{"formula": "KPb2 (P63/mmc, powder, C14, 298 K)", "source": "measured", "unit cell": "a = 6.66 Å, c = 10.76 Å"}
{"formula": "BiF5 (I4/m, tetragonal)", "source": "measured", "unit cell": "a = 6.565 Å, c = 4.23 Å"}
{"formula": "(S5N5)(AlCl4) (orthorhombic)", "source": "measured", "unit cell": "a = 9.412 Å, b = 13.647 Å, c = 20.761 Å"}
{"formula": "PdSb2 (Pa-3, C2 (pyrite type))", "source": "measured", "unit cell": "a = 6.45 Å"}
{"formula": "Ba8Ga16Ge30 (clathrate type I, 298 K)", "source": "measured", "unit cell": "a = 10.785 Å"}
{"formula": "MnS (P63mc, red, wurtzite)", "source": "measured", "unit cell": "a = 3.986 Å, c = 6.44 Å"}
{"formula": "LiAlSiO4 (S1_3 type)", "source": "measured", "unit cell": "a = 13.53 Å, c = 9.04 Å"}
{"formula": "CsPbI3 (Pm-3m, cubic perovskite)", "source": "measured", "unit cell": "a = 6.289 Å"}
{"formula": "(Zn0.70Ni0.30)3(PO4)2 (powder, γ)", "source": "measured", "unit cell": "a = 7.505 Å, b = 8.316 Å, c = 5.056 Å"}
{"formula": "Te (hexagonal (A8), 293 K)", "source": "measured", "unit cell": "a = 4.457 Å, c = 5.929 Å"}
{"formula": "B4H10 (P63/mmc, hexagonal, disordered, formed by sudden freezing of supercooled liquid)", "source": "measured", "unit cell": "a = 5.79 Å, c = 9.36 Å"}
{"formula": "Ba2YCu4O8 (film)", "source": "measured", "unit cell": "a = 3.86 Å, b = 3.86 Å, c = 27.24 Å"}
{"formula": "PbSnS3 (orthorhombic)", "source": "measured", "unit cell": "b = 14.03 Å"}
{"formula": "UNi2 (P63/mmc, C14)", "source": "measured", "unit cell": "a = 4.963 Å, c = 8.235 Å"}
{"formula": "NaCs2Co(NO2)6 (J2_1 or related)", "source": "measured", "unit cell": "a = 10.72 Å"}
{"formula": "BaCeO3 (orthorhombic perovskite, Pbnm setting)", "source": "measured", "unit cell": "a = 6.216 Å, b = 6.236 Å, c = 8.777 Å"}